Reported measurements

Measurements on Cu (approximate value) yield a Debye temperature of 315 K.
By experiment, one obtains for Zr (calorimetric, 12 K) a Debye temperature of 267 K.
By experiment, one obtains for W (low-temperature limit (0 K), calorimetric) a Debye temperature of 379 K.
By experiment, one obtains for Ir a Debye temperature of 430 K.
By experiment, one obtains for Al (mostly from very low temperature heat capacity, calorimetric) a Debye temperature of 428 K.
Measurements on Mg43.0Zn42.1Al14.9 (2/1 approximant) yield a Debye temperature of 310 K.
Measurements on C (P63/mmc, graphite, low-temperature limit, calorimetric) yield a Debye temperature of 413 K.
By experiment, one obtains for Ni (fitted to heat capacity near half the Dulong-Petit value, calorimetric) a Debye temperature of 375 K.
By experiment, one obtains for Zr (low-temperature limit, from 2-4 K data, calorimetric) a Debye temperature of 270 K.
By experiment, one obtains for K2.8Li1.55Nb5.11O15 (Hill average from single-crystal elastic constants, elastic, 298 K) a Debye temperature of 535 K.
By experiment, one obtains for InP a Debye temperature of 301 K.
Measurements on Sn (Fd-3m, grey, Debye fit where heat capacity is half the Dulong-Petit value, calorimetric) yield a Debye temperature of 260 K.
Measurements on Cd (from elastic constants, elastic) yield a Debye temperature of 168 K.
Measurements on GaN (P63mc, wurtzite, for T > 100 K) yield a Debye temperature of 700 K.
Measurements on Y (α, calorimetric, 0 K) yield a Debye temperature of 244 K.
By experiment, one obtains for Ag (Debye fit to heat capacity data, calorimetric) a Debye temperature of 215 K.
By experiment, one obtains for Pb (Bloch-Grüneisen fit over lower temperatures, resistivity) a Debye temperature of 86 K.
Measurements on ZnTe (80 K) yield a Debye temperature of 250 K.
Measurements on W (from isotropic bulk and shear moduli, elastic) yield a Debye temperature of 352 K.
Measurements on ZrSi2 yield a Debye temperature of 678 K.
By experiment, one obtains for SrCl2 (Fm-3m, fluorite, isotropic Hill average from single-crystal elastic constants, elastic, 300 K) a Debye temperature of 236 K.
Measurements on NaCl (from measured elastic constants, elastic) yield a Debye temperature of 322 K.
By experiment, one obtains for Cd (limit T to 0 K, calorimetric) a Debye temperature of 210 K.
Measurements on V (measured at about half the Debye temperature) yield a Debye temperature of 380 K.